{"formula": "Ba(OH)2", "source": "experimental", "heat of fusion [kJ/mol]": 17}
{"formula": "H3PO3", "source": "experimental", "heat of fusion [kJ/mol]": 13}
{"formula": "Be", "source": "experimental", "heat of fusion [kJ/mol]": 7.9}